compound & method & diffusion prefactor D0 [cm²/s] \\
\hline
Si (for Si, 1128 to 1448 K) & experiment & 154 \\
Fe (for H) & experiment & 0.000604 \\
Ni62Sn38 (P63/mmc, B8_2, for Ni, along c) & experiment & 0.7 \\
V (bcc, for H) & experiment & 0.00031 \\
Be (for Ni, 1073 to 1523 K) & experiment & 0.2 \\
Cu (Fm-3m, fcc, for Cu) & experiment & 0.36 \\
Fe (Fm-3m, γ, approximate value, for N) & experiment & 0.033 \\
Zr (P63/mmc, polycrystal, α, for Ta, 973 to 1073 K) & experiment & 100 \\
Fe (Im-3m, bcc, interstitial solute, for H) & experiment & 0.001 \\
Nb (Im-3m, bcc, dilute limit, above 250 K, for H) & experiment & 0.0005 \\
Al (for Zn, 438 to 918 K) & experiment & 0.18 \\
KMg3AlSi3O10(OH)2 (phlogopite, natural crystal with 4% annite, under hydrothermal pressure, for Ar, 873 to 1173 K) & experiment & 0.75 \\